Values from experiment

composition, source, ferroelectric Curie temperature [°C]
Pb0.70La0.30TiO3 (ceramic), measured, -8
"BaTiO3 (hexagonal, quenched hexagonal phase)", measured, -199
Ba0.6Sr0.4TiO3, measured, 0
"LiNbO3 (R3c, ceramic, approximate)", measured, 1140
"K0.4Na0.6NbO3 (ceramic, with KCN sintering additive, on heating)", measured, 394
"Ba4Bi2Ti4Nb6O30 (tungsten-bronze type, ferroelectricity marked uncertain)", measured, -31
Ca2B6O11(H2O)5 (colemanite), measured, -6
"SrBi4Ti4O15 (ceramic, Aurivillius, at 100 kHz)", measured, 540
K14.2Na10.6Ba75.2Nb175.2O525.6 (tungsten bronze), measured, 432
KNbO3 (tetragonal-cubic transition), measured, 414
"LiNbO3 (R3c, LiNbO3 type)", measured, 1195
"Ba0.95Ca0.05Ti0.95Zr0.03Sn0.02O3 (ceramic, perovskite)", measured, 98
LiNbO3 (approximate value), measured, 1100
K0.48Na0.52NbO3 (approximate), measured, 410
K0.44Na0.52Li0.04Nb0.86Ta0.10Sb0.04O3 (ceramic), measured, 253
"BaTiO3 (perovskite, approximate, first-order ferroelectric-paraelectric transition)", measured, 130
Pb(Mg0.2633Nb0.5267Ti0.21)O3, measured, 95
PbZr0.52Ti0.48O3 (film), measured, 366
KTa0.68Nb0.32O3, measured, -24
K0.4608Na0.4992Bi0.02Ag0.02Nb0.912Sb0.048Zr0.04O3 (approximate), measured, 220
Pb3Fe2WO9 (perovskite), measured, -80
"K0.5Na0.5NbO3 (approximate, tetragonal to cubic)", measured, 400
Nd2(MoO4)3, measured, 225
CaBi2Nb2O9 (ceramic), measured, 943
BaTiO3 (approximate), measured, 135
"CaBi4Ti4O15 (ceramic, Aurivillius, textured 82%, spark plasma sintered)", measured, 788
"Na0.375Bi0.375Sr0.25TiO3 (ceramic, perovskite, relaxor, diffuse transition, permittivity maximum)", measured, 210
"(Ba0.9Pb0.1)0.996Y0.004Ti0.999Mn0.001O3 (ceramic, typical PTC thermistor composition)", measured, 180
La2Ti2O7 (perovskite layer), measured, 1500
SrBi4Ti4O15, measured, 530
(NH4)2BeF4, measured, -93
"BaTiO3 (film, approximate, vacuum-deposited films down to 0.023 um thick)", measured, 120